By experiment, one obtains for TaN (film, magnetron sputtered coating on stainless steel) a nanoindentation hardness of 10 GPa.
By experiment, one obtains for CrN (film, B1 cubic) a nanoindentation hardness of 25 GPa.
Measurements on KH2PO4 (second-harmonic (doubler) cut plane, 298 K) yield a nanoindentation hardness of 1.4 GPa.
By experiment, one obtains for Bi2Te3 (R-3m, film, rhombohedral, c-axis textured, deposited at 300 °C, 54 nm crystallites) a nanoindentation hardness of 3.4 GPa.
By experiment, one obtains for Ca10(PO4)6(OH)2 (film, hydroxyapatite, RF-sputtered (002)-textured coating under 800 nm thick on etched Ti, 2.5 mN load) a nanoindentation hardness of 15.2 GPa.
Measurements on W0.99Ta0.01 (polycrystal, unimplanted, 200-300 nm depth) yield a nanoindentation hardness of 6.26 GPa.
By experiment, one obtains for Si (substrate, indentation depth 140 nm) a nanoindentation hardness of 10.5 GPa.
By experiment, one obtains for TaN (film, 800 nm sputtered coating on stainless steel, nominal composition) a nanoindentation hardness of 10 GPa.
By experiment, one obtains for Au (film, initial shallow-depth value, rises with depth; annealed 160 nm fine-grained (111)-textured film on silica) a nanoindentation hardness of 0.5 GPa.
Measurements on C (amorphous, film, diamond-like carbon, approximate, hydrogen-free, pulsed laser deposited) yield a nanoindentation hardness of 60 GPa.
By experiment, one obtains for Au5Sn (R3) a nanoindentation hardness of 2.5 GPa.
Measurements on Cu3Al2 (polycrystal, δ, 500 mN load) yield a nanoindentation hardness of 7.33 GPa.
By experiment, one obtains for C (polycrystal, diamond, CVD diamond, 600 um thick, polished) a nanoindentation hardness of 77.6 GPa.
Measurements on Ni3Ti (reaction phase in brazed joint) yield a nanoindentation hardness of 7.5 GPa.
Measurements on Ta2O5 (film, anodic oxide on sputtered Ta, 480 nm, contact depth 50 nm, 298 K) yield a nanoindentation hardness of 5.3 GPa.
Measurements on TiB2 (film, 2.2 um thick coating, 50 mN load) yield a nanoindentation hardness of 35.7 GPa.
By experiment, one obtains for ZrN (film, sputtered coating, -200 V bias) a nanoindentation hardness of 35.2 GPa.
By experiment, one obtains for ZrN (film, sputtered coating, -150 V bias) a nanoindentation hardness of 36.76 GPa.
By experiment, one obtains for C (amorphous, film, diamond-like carbon, sputtered at room temperature, 300 W, on Al) a nanoindentation hardness of 18.2 GPa.
By experiment, one obtains for Ti (polycrystal, commercially pure, sintered 1200 °C for 6 h) a nanoindentation hardness of 3.43 GPa.
By experiment, one obtains for In0.005PbSe (polycrystal, hot pressed) a nanoindentation hardness of 0.6 GPa.
By experiment, one obtains for GaN (P63mc, wurtzite, 300 K) a nanoindentation hardness of 15.5 GPa.
Measurements on Si (film, n+ polysilicon, 200 uN load, 298 K) yield a nanoindentation hardness of 11.5 GPa.
Measurements on HfO2 (film, ALD film on Si grown at 300 °C, at about 10 nm displacement, possibly lowered by surface roughness, 298 K) yield a nanoindentation hardness of 10.5 GPa.